Reported measurements

| compound | unit cell, measured |
|---|---|
| Cr2Te3 (P-31c, trigonal Cr2S3 type, third of three samples) | a = 6.812 Å, c = 12.069 Å |
| Sb5O7I (P-6, 6HA (from 6MA2), high-temperature phase, above the transition) | a = 6.77 Å, c = 38.53 Å |
| HgS (P3121, cinnabar) | a = 4.146 Å, c = 9.497 Å |
| Mn8S2Be6Si6O24 (P-43n, helvite) | a = 8.294 Å |
| Al7N5O3 (21R) | a = 3.045 Å |
| Tl2Ba2CaCu2O8 | c = 29.318 Å |
| La (Fm-3m, β (fcc)) | a = 5.294 Å |
| MgO (Fm-3m, rock salt, 298 K) | a = 4.203 Å |
| Li0.98Ti0.005Fe0.9775Al0.015PO4 (powder, olivine) | a = 10.324 Å, b = 6.005 Å, c = 4.694 Å |
| Rb2CrO4 (beta-K2SO4 type) | a = 10.7 Å, b = 7.98 Å, c = 6.29 Å |
| P3N3(NH2)6(NH3)0.5 | a = 11.395 Å, b = 12.935 Å, c = 12.834 Å |
| AgGd (Pm-3m, CsCl type, 298 K) | a = 3.649 Å |
| Zn2SnO4 (Fd-3m, spinel) | a = 8.665 Å |
| Eu0.65Sr0.35Mn0.7Fe0.3O3 (powder, orthorhombic perovskite, Pbnm, 298 K) | a = 5.418 Å, b = 5.473 Å, c = 7.663 Å |
| Ti3Al (P63/mmc, D019, phase in multiphase Y-doped Ti-Al alloy) | a = 5.766 Å, c = 4.637 Å |
| TiS2 (P-3m1, CdI2 type) | c = 5.691 Å |
| InAlZn3O6 (R-3m, (1,3)-type) | a = 3.281 Å, c = 41.35 Å |
| Y6CoGe2S14 (hexagonal) | a = 9.729 Å, c = 5.774 Å |
| (NH4)2Ca(B4O5(OH)4)2(H2O)8 | a = 11.556 Å, b = 12.583 Å, c = 16.679 Å |
| (NH4)7Mn4(H2O)(B2P4O15(OH)2)2(H2PO4)(HPO4) (orthorhombic) | a = 17.102 Å, b = 10.72 Å, c = 22.283 Å |
| NaCl (299 K) | a = 5.641 Å |
| Li3Sb (Fm-3m, β, BiF3 type, low-temperature phase, below 923 K) | a = 6.572 Å |
| FeAs (MnP type (B31)) | a = 6.028 Å, b = 5.434 Å, c = 3.373 Å |
| Li0.5Zn0.2Ti0.2Fe2.1O4 (Fd-3m, ceramic, spinel) | a = 8.362 Å |
| (NH4)2SiF6 (bararite) | a = 5.784 Å, c = 4.796 Å |
| Eu2(SO4)3 (cubic, pseudocell, from dehydration of octahydrate at 232-300 C) | a = 6.63 Å |
| PtTi3 (Pm-3n, A15) | a = 5.032 Å |
| Ti3Te4 (Cr3S4 type, body-centred I2/m cell) | a = 6.82 Å, b = 3.85 Å, c = 12.66 Å |
| H(H2O)2Tc8Br13 | a = 7.561 Å, b = 13.553 Å, c = 12.62 Å |
| FeTe2 (orthorhombic) | b = 6.273 Å, c = 3.857 Å |
| KSrCO3F (P-62m, hexagonal) | a = 5.26 Å, c = 4.696 Å |
| TmFeO3 (orthorhombic perovskite) | a = 5.251 Å, b = 5.576 Å, c = 7.584 Å |